Experimental results

By experiment, one obtains for Mg(NO3)2(H2O)6 (incongruent (peritectic)) a melting point of 89 °C. By experiment, one obtains for CoSi2 (CaF2 type) a melting point of 1327 °C. By experiment, one obtains for CaMgSiO4 a melting point of 1500 °C. Measurements on Ag7SiS5I yield a melting point of 903 °C. Measurements on LiCl yield a melting point of 607 °C. By experiment, one obtains for CeSbSe3 (incongruent) a melting point of 590 °C. Measurements on CoS yield a melting point of 1180 °C. By experiment, one obtains for Pt0.826Rh0.174 (Pt-10 wt% Rh alloy) a melting point of 1850 °C. By experiment, one obtains for HfO2 (approximate) a melting point of 2800 °C. By experiment, one obtains for CoSb2 (incongruent) a melting point of 897 °C. By experiment, one obtains for Na2H2P2O6 (anhydrous salt) a melting point of 250 °C. Measurements on LaI3 yield a melting point of 772 °C. By experiment, one obtains for Se (γ (metallic)) a melting point of 220 °C. By experiment, one obtains for Mo (metal wire) a melting point of 2600 °C. Measurements on P4O6 yield a melting point of 22.7 °C. By experiment, one obtains for CsCaBr3 (slightly distorted perovskite) a melting point of 823 °C.